Zr (298.15 K) | lab-measured | heat capacity 25 J/(mol K)
MgO (298 K) | lab-measured | heat capacity 40 J/(mol K)
Cu2GeS3 (H.T., 300 K) | lab-measured | heat capacity 151 J/(mol K)
Fe (average value for solid) | lab-measured | heat capacity 25 J/(mol K)
KBH4 (298 K) | lab-measured | heat capacity 96 J/(mol K)
Ti (P63/mmc, α (hcp), 273 to 373 K) | lab-measured | heat capacity 25 J/(mol K)
BaCO3 (witherite, 296 K) | lab-measured | heat capacity 85 J/(mol K)
Th (273 to 373 K) | lab-measured | heat capacity 27 J/(mol K)
CsI (Pm-3m, CsCl type) | lab-measured | heat capacity 52 J/(mol K)
SiC (ceramic, hot pressed, 298 K) | lab-measured | heat capacity 27 J/(mol K)
PbCl2 (298 K) | lab-measured | heat capacity 77 J/(mol K)
NaAlSi3O8 (albite) | lab-measured | heat capacity 204 J/(mol K)